Reported measurements

According to lab measurements, Mo (200 K) has a thermal conductivity of 141.4 W/(m K). In the laboratory, B (973.2 K) shows a thermal conductivity of 10 W/(m K). According to lab measurements, Ag (polycrystal, >99% pure, annealed, 298 K) has a thermal conductivity of 418 W/(m K). According to lab measurements, ZrO2 (ceramic, sintered, 0% porosity, 400 K) has a thermal conductivity of 1.7 W/(m K).